Laboratory data

compound, source, formation enthalpy [kcal/mol]
"As2O3 (P21/c, claudetite, 298 K)", measured, -156.2
"NaBH4 (Fm-3m, face-centred cubic, 298 K)", measured, -43.8
AmCl3 (298 K), measured, -251.3
Cu3Al2 (298 K), measured, -26.2
CoF2 (298 K), measured, -172.98
"OsO4 (yellow form, 298 K)", measured, -93.4
In2O3 (298 K), measured, -221.3
InCl3 (298 K), measured, -128.4
RhBr3 (298 K), measured, -50
CrS (298 K), measured, -37.2
MoO3, measured, -167
K2O, measured, -92
Mn3O4, measured, -336.5
AlI3(NH3) (298 K), measured, -119
Zn(NO3)2(H2O)2 (298 K), measured, -264.94
KNO3, measured, -119.5
Tl2O (298 K), measured, -41.9
WO3 (298 K), measured, -195.7
KNO3 (291 K), measured, -118.09
AlPO4(H2O)2 (variscite), measured, -562.4
HgF2 (298 K), measured, -95
GaN (standard heat of formation extracted from N2 equilibrium pressure curve), measured, -37.7
AlCl3 (298 K), measured, -167.4
"VCl3 (R-3, BiI3 type, 298 K)", measured, -134
"NbC (Fm-3m, B1, 298 K)", measured, -33.7
"MgF2 (P42/mnm, rutile type, 298 K)", measured, -268
H2TeO4(H2O)2 (298 K), measured, -306.6
NaNO3 (298 K), measured, -111.71
RbBr, measured, -99
Cs2SbBr6 (298 K), measured, -268.3
TlI (α), measured, -30.2
Ca5(IO6)2, measured, -915